When Li2B4O7 (at 1100 nm, tetragonal, in the basal plane, 293 K) is measured, the refractive index is 1.5968.

Researchers measured Fe3(OH)2(Si2O5)2 (at 589 nm, greatest principal value) and found that its refractive index is 1.618.